Ca2Mg5Si8O22(OH)2 (tremolite, mean, octahedral M3 site, for Mg-O) was studied experimentally, and its bond length equals 2.1 Å. MnF3 (monoclinic, middle of three Mn-F pairs, Jahn-Teller distorted octahedron, for Mn-F) was studied experimentally, and its bond length equals 1.9 Å. Pr2Mn17C1.77 (R-3m, Th2Zn17 type, for Pr-C) was studied experimentally, and its bond length equals 2.6 Å. Ta6I14 (orthorhombic, to apex, within Ta6 octahedron, for Ta-Ta) was studied experimentally, and its bond length equals 3.1 Å. KZr2(AsO4)3 (R-3c, NaZr2(PO4)3 type, shorter of two Zr-O distances, for Zr-O) was studied experimentally, and its bond length equals 2 Å. NaAlSi3O8 (high albite (feldspar), mean of 4 bonds, T1m site, for (Al0.25Si0.75)-O) was studied experimentally, and its bond length equals 1.6 Å. Na8B18Se18 (P21/c, average, bridging Se, BSe3 unit, for B-Se, 298 K) was studied experimentally, and its bond length equals 2 Å. Bi2Te2S (R-3m, tetradymite, for Bi-Te) was studied experimentally, and its bond length equals 3.1 Å. CaNi(CN)4(H2O)5 (C3 site, for Ni-C) was studied experimentally, and its bond length equals 1.9 Å. PrO2 (Fm-3m, fluorite type, for Pr-O) was studied experimentally, and its bond length equals 2.3 Å. As measured, NaCrSi2O6 (C2/c, ureyite, mean of six shorter distances, synthetic, almost pure, for Na-O) is found to have a bond length of 2.4 Å. CsCdBr3 (P63mc, three longer bonds of distorted octahedron, for Cd-Br) was studied experimentally, and its bond length equals 2.8 Å. As measured, CdCO3 (R-3c, calcite type, for C-O) is found to have a bond length of 1.3 Å. As measured, PtAs2 (Pa-3, pyrite type, for As-As, 298 K) is found to have a bond length of 2.4 Å. As measured, Ba3Al3P5 (R-3c, Ba2-P2 bond, for Ba-P) is found to have a bond length of 3.2 Å. SiO2 (P3221, α-quartz, shorter of two distances, for Si-O) was studied experimentally, and its bond length equals 1.6 Å.